- NH4Cl (Pm-3m, sal ammoniac): density (measured) 1.532 g/cm³
- Te (P3121, hexagonal): density (measured) 6.25 g/cm³
- RbHSO4 (P21/c, monoclinic): density (measured) 2.892 g/cm³
- Yb3Fe5O12 (Ia-3d, garnet): density (measured) 7.07 g/cm³
- B4Si: density (measured) 2.46 g/cm³
- MnS2 (hauerite, specific gravity): density (measured) 3.46 g/cm³
- Y6MnGe2S14 (hexagonal, calculated from X-ray cell): density (measured) 4.11 g/cm³
- CaCu(UO2)(PO4)2(H2O)4 (C2/m, ulrichite, from X-ray cell): density (measured) 3.71 g/cm³
- (HAl)0.5(UO2)2(AsO4)2(H2O)10 (arsenuranospathite III): density (measured) 3.2 g/cm³
- LiH (Fm-3m, NaCl type, 298 K): density (measured) 0.775 g/cm³
- Sn (white form): density (measured) 7.31 g/cm³
- PBr5 (orthorhombic, 293 K): density (measured) 3.46 g/cm³
- Na2Sr3Zr(CO3)6(H2O)3 (P1, weloganite): density (measured) 3.21 g/cm³
- CaAl2Si2O8 (P63/mcm, hexagonal, 298 K): density (measured) 2.786 g/cm³
- SiO2 (quartz, given as relative density): density (measured) 2.65 g/cm³
- B10H16 (298 K): density (measured) 0.84 g/cm³
- LiAlSi2O6 (spodumene, specific gravity, natural gem mineral): density (measured) 3.18 g/cm³
- CaEr2S4 (Pnma, Yb3S4 type): density (measured) 5.18 g/cm³
- Ba2SiO4 (Pnma): density (measured) 5.4 g/cm³
- FeF2(H2O)4 (hexagonal, 298 K): density (measured) 2.2 g/cm³
- SiC (ceramic, no porosity): density (measured) 3.2 g/cm³
- NbSe2: density (measured) 6.25 g/cm³
- Hf: density (measured) 13.17 g/cm³
- Pd3Si (Pnma, cementite (D011), calculated from X-ray cell): density (measured) 10.12 g/cm³
- Ni3V2O8 (Cmce, powder, X-ray density): density (measured) 4.86 g/cm³
- AcOBr (tetragonal): density (measured) 7.89 g/cm³
- K (specific gravity, water at 0 C = 1): density (measured) 0.865 g/cm³
- CuIn3Te5 (F-43m, sphalerite, directly measured, not X-ray): density (measured) 5.94 g/cm³
- Ca2P2O7(H2O)2 (triclinic): density (measured) 2.51 g/cm³
- Na2SO3(H2O)7 (given as specific gravity): density (measured) 1.561 g/cm³
- Zn2PO4(OH) (P-1, tarbuttite): density (measured) 4.21 g/cm³
- MgTh(NO3)6(H2O)8: density (measured) 2.44 g/cm³